According to lab measurements, Si (cubic) has an electronic permittivity of 12. According to lab measurements, SiC (3C, 298 K) has an electronic permittivity of 6.4. In the laboratory, Mg2Ge (Fm-3m) shows an electronic permittivity of 14. In the laboratory, Ta2O5 shows an electronic permittivity of 4.8. In the laboratory, CsI shows an electronic permittivity of 3. In the laboratory, TlCl shows an electronic permittivity of 5.2. In the laboratory, CsCl (optical frequencies) shows an electronic permittivity of 2.6. According to lab measurements, SrF2 (Fm-3m, fluorite) has an electronic permittivity of 2.1. According to lab measurements, MgAl2O4 (square of refractive index) has an electronic permittivity of 3. In the laboratory, GaP (F-43m, zincblende, 300 K) shows an electronic permittivity of 9.1. According to lab measurements, Ar (solid, low-frequency optical dielectric constant of bulk solid) has an electronic permittivity of 1.7. According to lab measurements, SiC (F-43m, 3C, index squared extrapolated to zero photon energy) has an electronic permittivity of 6.5. In the laboratory, Ca5(PO4)3F (apatite, along c) shows an electronic permittivity of 2.7. In the laboratory, Sn (diamond) shows an electronic permittivity of 24. In the laboratory, BaZrO3 shows an electronic permittivity of 4. According to lab measurements, Pb0.50Sn0.50Te (Fm-3m, 4.5e+20 carriers per cm³, NaCl type, p-type, Drude fit, 300 K) has an electronic permittivity of 39. In the laboratory, InN (P63mc, wurtzite, 300 K) shows an electronic permittivity of 6.6. In the laboratory, CuCl (F-43m, sphalerite) shows an electronic permittivity of 3.6. According to lab measurements, RbI (Fm-3m, NaCl type) has an electronic permittivity of 2.6. According to lab measurements, HgTe has an electronic permittivity of 14. According to lab measurements, Ga2O3 (C2/m, β, along c*, 298 K) has an electronic permittivity of 3.2. According to lab measurements, CuCl has an electronic permittivity of 3.7. According to lab measurements, ZnTe (F-43m, zincblende, 300 K) has an electronic permittivity of 6.7.